Experiment gives Si3N4 (amorphous, film, sputtered) a static permittivity of 8.
Experiments find that PbTiO3 (film, perovskite, polycrystalline, sputtered on Pt at 575 °C, 298 K) has a static permittivity of 97.
Experiment gives Pb0.5Ca0.5(Fe0.5Nb0.5)O3 (ceramic, at 2.8 GHz) a static permittivity of 104.
Experiment gives KH2PO4 (component along modulating field, 298 K) a static permittivity of 21.
Experiment gives BaNb2O6 (ceramic, hexagonal, at microwave frequencies) a static permittivity of 42.
Experiments find that YMnO3 (at 20 MHz, 298 K) has a static permittivity of 20.
Experiments find that BaTiO3 (P4mm, tetragonal, constant stress, [111]-poled engineered domains, 80 um domain size, along [111]) has a static permittivity of 1299.
Experiment gives Pb(Zn0.3333Nb0.6667)O3 (rhombohedral, constant stress, poled along the measured direction, along [001]) a static permittivity of 3600.
Experiments find that SiO2 (quartz, at 10 kHz, 298 K) has a static permittivity of 4.5.
Experiments find that SiC (RF substrate value) has a static permittivity of 10.8.
Experiment gives Si (semi-insulating) a static permittivity of 11.9.
Experiment gives Li3.04Mg2NbO6 (ceramic, at microwave frequency, nominal composition with excess Li) a static permittivity of 15.8.